Laboratory data

According to lab measurements, BaMg2 (P63/mmc, MgZn2 type (C14), 298 K) has a formation enthalpy of -6.4 kJ/mol. According to lab measurements, ReSi2 has a formation enthalpy of -90.374 kJ/mol. In the laboratory, CaSiO3 (pseudowollastonite, 298.15 K) shows a formation enthalpy of -1628.7 kJ/mol. According to lab measurements, Gd2(SO4)3(H2O)8 (monoclinic, 298 K) has a formation enthalpy of -6355 kJ/mol. According to lab measurements, YbCl2 (orthorhombic, 298 K) has a formation enthalpy of -799.1 kJ/mol. According to lab measurements, Sb2O3 (298 K) has a formation enthalpy of -708.8 kJ/mol. In the laboratory, PuC0.8 (cubic, 298 K) shows a formation enthalpy of -45.5 kJ/mol. According to lab measurements, CoS2 has a formation enthalpy of -142 kJ/mol. In the laboratory, LiBH4 (298.15 K) shows a formation enthalpy of -190.46 kJ/mol. According to lab measurements, MnBr2(H2O)4 has a formation enthalpy of -1575 kJ/mol. In the laboratory, Ca3Si2O7 (rankinite, 298.15 K) shows a formation enthalpy of -3949 kJ/mol. According to lab measurements, Al0.22Cu0.78 (α2, 298 K) has a formation enthalpy of -14.6 kJ/mol.